Laboratory data

Experiment gives V3Si (893 to 1093 K) a linear thermal expansion coefficient of 12 10⁻⁶/K.
Experiments find that SiC (ceramic, pressureless sintered, density 3.0 g/cm3) has a linear thermal expansion coefficient of 4 10⁻⁶/K.
Experiments find that ThO2 (1200 K) has a linear thermal expansion coefficient of 10 10⁻⁶/K.
Experiment gives TiSi2 (293 to 1343 K) a linear thermal expansion coefficient of 10 10⁻⁶/K.
Experiments find that Sb (mean, mostly over 0-100 C) has a linear thermal expansion coefficient of 11 10⁻⁶/K.
Experiments find that Ni (annealed) has a linear thermal expansion coefficient of 13 10⁻⁶/K.
Experiments find that Al (fcc, 293 to 673 K) has a linear thermal expansion coefficient of 27 10⁻⁶/K.
Experiment gives Gd0.6Ca0.4Mn0.9Ni0.1O3 (ceramic, apparent average in air, oxygen-nonstoichiometric, 550 to 900 K) a linear thermal expansion coefficient of 11 10⁻⁶/K.
Experiments find that Zn has a linear thermal expansion coefficient of 26 10⁻⁶/K.
Experiment gives BeO (hexagonal) a linear thermal expansion coefficient of 7.4 10⁻⁶/K.
Experiments find that Pd (Fm-3m, fcc) has a linear thermal expansion coefficient of 11 10⁻⁶/K.
Experiments find that SiC (ceramic, representative engineering ceramic) has a linear thermal expansion coefficient of 4.6 10⁻⁶/K.
Experiments find that Si3N4 (ceramic, hot-pressed, typical value) has a linear thermal expansion coefficient of 2.6 10⁻⁶/K.
Experiments find that Ni0.780Cr0.220 (293 to 373 K) has a linear thermal expansion coefficient of 13 10⁻⁶/K.
Experiments find that Se (trigonal, along c) has a linear thermal expansion coefficient of -18 10⁻⁶/K.
Experiment gives Fe0.2Co3.8Sb11.5Te0.5 (Im-3, skutterudite, 300 to 700 K) a linear thermal expansion coefficient of 8.8 10⁻⁶/K.
Experiments find that LiNbO3 (in the basal plane) has a linear thermal expansion coefficient of 17 10⁻⁶/K.
Experiments find that Ag0.809In0.142Cd0.049 (fcc, 573 K) has a linear thermal expansion coefficient of 22 10⁻⁶/K.
Experiments find that Cu (wrought oxygen-free copper) has a linear thermal expansion coefficient of 17 10⁻⁶/K.
Experiments find that SiC (whisker) has a linear thermal expansion coefficient of 4 10⁻⁶/K.
Experiment gives W (bcc, 293 K) a linear thermal expansion coefficient of 4.4 10⁻⁶/K.
Experiment gives EuSe (Fm-3m, NaCl type) a linear thermal expansion coefficient of 18 10⁻⁶/K.
Experiment gives ThO2 (273 to 600 K) a linear thermal expansion coefficient of 8.5 10⁻⁶/K.
Experiment gives Mg2SiO4 (mean, 298 to 1273 K) a linear thermal expansion coefficient of 11 10⁻⁶/K.